Reported measurements

formula & method & melting point [°C] \\
\hline
Ca3Al2O6 (incongruent, to CaO and liquid) & experiment & 1539 \\